Measured properties

- YBa2(Cu0.9Fe0.1)3O6.5 (powder, order of Cu(2) site): Néel temperature (measured) 280 K
- NaFe3(SO4)2(OH)6 (R-3m, jarosite): Néel temperature (measured) 62 K